[experimental] Zr0.9Y0.1O1.95: melting point = 2750 °C